composition, source, cohesive energy [kJ/mol]
Cu (standard enthalpy of atomization), measured, 339
In (bulk heat of sublimation), measured, 243
"Au (enthalpy of atomization at room temperature, 298 K)", measured, 368
Sr (standard enthalpy of atomisation), measured, 163.6
Cs (heat of atomisation), measured, 78.2
"Pd (Fm-3m, fcc, enthalpy of atomisation)", measured, 376.6
"Lu (sublimation enthalpy to monatomic gas at 298 K, 298 K)", measured, 427.6
Rh (0 K), measured, 555.6
Na (heat of atomization), measured, 107.3
"Si (atomisation enthalpy at 298 K, 298 K)", measured, 450
"Gd (standard enthalpy of atomisation from the element's standard state, not 0 K energy)", measured, 397.5
"Ni (enthalpy of formation of the gaseous atoms at 298 K, 298.15 K)", measured, 429.7
"Cr (sublimation enthalpy to monatomic gas at 298 K, 298 K)", measured, 396.6
K (energy of sublimation), measured, 90
"Np (orthorhombic, enthalpy of vaporization at 298 K, 298 K)", measured, 465
"Rh (Fm-3m, fcc, standard enthalpy of atomisation, 298 K)", measured, 556.9